Values from experiment

By experiment, one obtains for HgSe (F-43m, zinc blende, 12 K) a spin-orbit splitting of the valence band of 0.45 eV.
By experiment, one obtains for Kr (solid) a spin-orbit splitting of the valence band of 0.64 eV.
By experiment, one obtains for CdGeAs2 (I-42d, chalcopyrite, from observed transition splittings, crystal field separated) a spin-orbit splitting of the valence band of 0.33 eV.
By experiment, one obtains for InP (approximate value) a spin-orbit splitting of the valence band of 0.11 eV.
Measurements on SrS (from exciton doublet at absorption edge) yield a spin-orbit splitting of the valence band of 0.12 eV.
Measurements on Ga0.45In0.55Sb (polycrystal, 300 K) yield a spin-orbit splitting of the valence band of 0.72 eV.
By experiment, one obtains for Kr (fcc, from splitting of the exciton doublet) a spin-orbit splitting of the valence band of 0.69 eV.
By experiment, one obtains for CdGeAs2 (I-42d, chalcopyrite, 300 K) a spin-orbit splitting of the valence band of 0.33 eV.
Measurements on AgGaTe2 (I-42d, chalcopyrite, from interband transitions, quasi-cubic model, 77 K) yield a spin-orbit splitting of the valence band of 0.84 eV.
By experiment, one obtains for ZnSiAs2 (I-42d, chalcopyrite, from observed transition splittings, crystal field separated) a spin-orbit splitting of the valence band of 0.28 eV.
Measurements on Mg2Sn (Fm-3m, CaF2 type) yield a spin-orbit splitting of the valence band of 0.48 eV.
Measurements on Xe (solid) yield a spin-orbit splitting of the valence band of 1.3 eV.
By experiment, one obtains for GaSb (cubic, 4.2 K) a spin-orbit splitting of the valence band of 0.76 eV.
Measurements on Mg2Si yield a spin-orbit splitting of the valence band of 0.03 eV.
By experiment, one obtains for GaAs (F-43m, zincblende, 80 K) a spin-orbit splitting of the valence band of 0.33 eV.
Measurements on Ge (300 K) yield a spin-orbit splitting of the valence band of 0.28 eV.